Na2SnF6 (relative to SnO2, for Sn) | experimental | isomer shift -0.48 mm/s
Fe0.918C0.082 (martensite, against alpha-Fe; Fe with third-neighbour C, virgin martensite, for Fe, 80 K) | experimental | isomer shift 0.066 mm/s
Cs2CO3 (relative to BaAl4, corrected for zero-point motion, for Cs, 4.2 K) | experimental | isomer shift -0.32 mm/s
FeS2 (Pa-3, pyrite, relative to metallic iron, for Fe, 300 K) | experimental | isomer shift 0.3 mm/s
MnI2 (against ZnTe, for I, 1.7 K) | experimental | isomer shift -0.08 mm/s
SnO (amorphous, film, relative to BaSnO3; as-deposited, film also contains SnO2 and Sn, for Sn, 295 K) | experimental | isomer shift 2.76 mm/s
Fe9(PO4)O8 (Fe(5) tetrahedral Fe(II), relative to α-iron, fit model II, for Fe, 292 K) | experimental | isomer shift 0.96 mm/s
FeN0.102 (austenite (fcc), vs α-Fe at RT; Fe with no N in first shell, n in second; ordered-structure fit, for Fe) | experimental | isomer shift 0.02 mm/s
Sm1.133Fe4B4 (relative to α-Fe, for Fe, 300 K) | experimental | isomer shift 0.023 mm/s
FeCl2(H2O) (relative to iron metal, for Fe, 298 K) | experimental | isomer shift 0.96 mm/s
SnMg2O4 (Fd-3m, inverse spinel, against SnO2, approximate, for Sn) | experimental | isomer shift 0.1 mm/s
Ta (relative to Ta metal; 181Ta from W in Ta host, for Ta) | experimental | isomer shift -0.074 mm/s
Mg0.75Mn0.5Fe1.75O4 (against Co57 in Pt source; first of two spectra, for Fe, 293 K) | experimental | isomer shift -0.03 mm/s
Fe0.39TaS2 (relative to Fe metal, for Fe, 300 K) | experimental | isomer shift 0.86 mm/s
SnF2 (α, relative to CaSnO3 at RT, for Sn, 298 K) | experimental | isomer shift 3.43 mm/s
NH4SnF3 (against alpha-Sn, for Sn, 80 K) | experimental | isomer shift 1.18 mm/s
Fe2MoO4 (inverse spinel, relative to elemental iron, both A and B sites, for Fe, 298 K) | experimental | isomer shift 0.55 mm/s
Ca1.5GdCe0.5ZrFe4O12 (garnet, relative to alpha-Fe, tetrahedral site, for Fe, 298 K) | experimental | isomer shift 0.201 mm/s
AuF3 (relative to Au/Pt source at 4.2 K, for Au, 4.2 K) | experimental | isomer shift -1.07 mm/s
Fe(NH4)2(SO4)2(H2O)6 (against stainless steel source at room temperature, for Fe, 298 K) | experimental | isomer shift 1.4 mm/s
CoFeF5(H2O)2 (Fe3+ site, relative to metallic iron at RT, for Fe, 300 K) | experimental | isomer shift 0.45 mm/s
SnO (red, relative to alpha-Sn, for Sn) | experimental | isomer shift 0.6 mm/s
Fe0.958C0.042 (martensite, vs alpha-Fe; Fe nearest neighbour to octahedral C, for Fe, 298 K) | experimental | isomer shift -0.03 mm/s
SnO (against BaSnO3, for Sn, 78 K) | experimental | isomer shift 2.79 mm/s
FeCl2(H2O)2 (relative to iron metal at 290 K, for Fe, 77 K) | experimental | isomer shift 1.24 mm/s
Be (relative to alpha-Fe; dilute 57Fe source atoms in this host, sign converted to absorber convention, for Fe, 298 K) | experimental | isomer shift 0.12 mm/s
K4Fe(CN)6(H2O)3 (relative to metallic iron, for Fe, 298 K) | experimental | isomer shift -0.04 mm/s
Li0.5Mg0.2Cr1.25Fe1.117O4 (ceramic, spinel, against alpha-Fe, octahedral B site, for Fe, 77 K) | experimental | isomer shift 0.44 mm/s
Au (dilute 119Sn impurity in Au, relative to AuSn4 absorber, for Sn) | experimental | isomer shift -0.57 mm/s
SnTe (relative to CaSnO3, for Sn, 298 K) | experimental | isomer shift 3.44 mm/s
FeAsS (arsenopyrite, relative to metallic iron, for Fe, 298 K) | experimental | isomer shift 0.27 mm/s
Fe9O3(Si6O17)(OH)5 (P21/c, deerite, vs alpha-Fe; Fe2+ doublet with splitting 3.10; natural sample, minor Mg, Al, for Fe, 77 K) | experimental | isomer shift 1.34 mm/s